By experiment, one obtains for Ge10Rh4Y5 (tP38 (Co4Sc5Si10)) a superconducting temperature of 1.35 K.